Laboratory data

compound & method & unit cell \\
\hline
(NO)2IrF6 (hexagonal cell) & experiment & a = 10.01 Å, c = 3.53 Å \\
Cu2CdSnSe4 (tetragonal) & experiment & a = 5.819 Å \\
KCl (fcc, extrapolated from room temperature to static limit, zero-point motion removed, 0 K) & experiment & a = 6.22 Å \\
Mg2SiO4 (forsterite) & experiment & a = 4.75 Å, b = 10.2 Å, c = 5.96 Å \\
BiMnO3 (powder, distorted perovskite, pseudotriclinic perovskite subcell, Z = 1, high-pressure synthesised, 300 K) & experiment & c = 3.935 Å \\
HgAl2Te4 (structure assignment uncertain, 298 K) & experiment & a = 6.004 Å, c = 12.11 Å \\
MgFe2O4 (Fd-3m, powder, spinel) & experiment & a = 8.384 Å \\
CuI & experiment & a = 6.05 Å \\